Measurements on KNO2 (monoclinic) yield a unit cell of b = 4.99 Å, c = 7.31 Å.

By experiment, one obtains for (ThB5O6(OH)6)(BO(OH)2)(H2O)2.5 (Fd-3, NDTB-1) a unit cell of a = 17.404 Å.

Measurements on NaTl (cubic) yield a unit cell of a = 7.485 Å.

By experiment, one obtains for Al(UO2)2(VO4)2(OH)(H2O)8 (metavanuralite) a unit cell of a = 10.46 Å, b = 8.44 Å, c = 10.43 Å.

By experiment, one obtains for PbNbS3 (orthorhombic) a unit cell of c = 23.901 Å.

By experiment, one obtains for Ga (A11, 293 K) a unit cell of a = 4.52 Å.

Measurements on Cs2RuF6 (powder, hexagonal) yield a unit cell of a = 6.23 Å, c = 5 Å.

By experiment, one obtains for Ca3N2 (Ia-3, β, cubic) a unit cell of a = 11.42 Å.

Measurements on ZrRu2 (P63/mmc, C14) yield a unit cell of a = 5.14 Å, c = 8.51 Å.

Measurements on BaSnS2 (orthorhombic) yield a unit cell of a = 12 Å, b = 8.381 Å, c = 4.606 Å.

Measurements on Pa (body-centred tetragonal, 293 K) yield a unit cell of a = 3.929 Å, c = 3.241 Å.

Measurements on Mn15Si26 (I-42d, 298 K) yield a unit cell of a = 5.531 Å.